Measured properties

Experiment gives Pb2As2S5 (dufrénoysite, artificial crystals, specific gravity) a density of 5.5 g/cm³. Experiment gives Na2SO4 (thenardite) a density of 2.7 g/cm³. Experiments find that ZrO2 (baddeleyite) has a density of 5.8 g/cm³. Experiment gives Na4CdGe2S7 (monoclinic, X-ray density) a density of 2.9 g/cm³. Experiment gives CsPbBi3Se6 (β, hexagonal, calculated from the cell, 173 K) a density of 6.2 g/cm³. Experiment gives Sn (body-centred tetragonal, 293 K) a density of 7.3 g/cm³. Experiment gives Mn2Os(CN)6(H2O)8 (monoclinic, directly measured density) a density of 2.2 g/cm³. Experiments find that Cd2P2O7 has a density of 4.9 g/cm³. Experiment gives BeSiN2 (298 K) a density of 3.2 g/cm³. Experiments find that Si3N4 (Fd-3m, γ (spinel type)) has a density of 4 g/cm³. Experiments find that CaMoO4 (298 K) has a density of 4.3 g/cm³. Experiments find that CrBr2 (C2/m, monoclinic, directly observed density) has a density of 4.4 g/cm³. Experiments find that AgYSe2 (orthorhombic, AgErSe2 type) has a density of 5.8 g/cm³. Experiments find that BiBr3 (printed as specific gravity) has a density of 5.6 g/cm³. Experiment gives LuAlO3 (Ce-doped) a density of 8.3 g/cm³. Experiments find that Al2SiO5 (P-1, kyanite, from specific gravity of mineral) has a density of 3.6 g/cm³. Experiment gives Mg3(AsO4)2(H2O)8 (hoernesite) a density of 2.6 g/cm³. Experiments find that ZrP2 (orthorhombic) has a density of 5.1 g/cm³. Experiment gives Cu (approximate value, 373 K) a density of 8.9 g/cm³. Experiment gives Ca2(Al2SiO6)(OH)2 (I-43m, bicchulite, X-ray density) a density of 2.8 g/cm³. Experiment gives Cr (Im-3m, bcc) a density of 7.2 g/cm³. Experiments find that KMn8O16 (C2/m, cryptomelane) has a density of 4.4 g/cm³. Experiment gives Cu (99.95% Cu, 293 K) a density of 8.9 g/cm³. Experiments find that Rh2O3 (rhombohedral) has a density of 8.2 g/cm³.